Reported measurements

formula & method & thermal conductivity [W/(m K)] \\
\hline
Zn (commercial purity, typical) & experiment & 107 \\
Y3Al5O12 (ceramic, garnet, 298 K) & experiment & 10.7 \\
Sb (500 K) & experiment & 20 \\
Al2O3 (ceramic, alumina package material, 300 K) & experiment & 28 \\
PbS (Fm-3m, rock-salt, undoped, 298 K) & experiment & 2.8 \\
SrZr0.8Gd0.2O2.9 (perovskite, 473 K) & experiment & 2.8 \\
Cr2N (approximate, 294 K) & experiment & 22 \\
Gd (in the basal plane, 200 K) & experiment & 11.9 \\
LiYF4 (I41/a, along a, 298 K) & experiment & 5.2 \\
Ti (commercially pure (TA2), 373 K) & experiment & 16.33 \\
SiC (ceramic, technical ceramic, density 3.0 g/cm3, 298 K) & experiment & 71 \\
Ni0.792Fe0.208 (nominal binary alloy, composition converted from weight %, 293 K) & experiment & 32.5 \\